[lab-measured] CuSe (α, corrected for α-β transition enthalpy, uncertainty 10 kJ/mol, 298.15 K): formation enthalpy = -34 kJ/mol
[lab-measured] BaCO3 (orthorhombic): formation enthalpy = -1200 kJ/mol